Y3Al5O12 (garnet, Nd-doped) | measured | thermal conductivity 0.13 W/(cm K)
RbI (Fm-3m, rocksalt, 298 K) | measured | thermal conductivity 0.023 W/(cm K)
Ti (high-purity specimen, 1000 K) | measured | thermal conductivity 0.207 W/(cm K)
Ti (purity at least 99.9%, 1800 K) | measured | thermal conductivity 0.271 W/(cm K)